LiTaO3 (at 589 nm, trigonal) | measured | birefringence 0.006
GaSe (negative (ne < no)) | measured | birefringence 0.373
MnSiO3 (rhodonite) | measured | birefringence 0.01
Fe2O3 (R-3c, at 589 nm, hematite) | measured | birefringence 0.245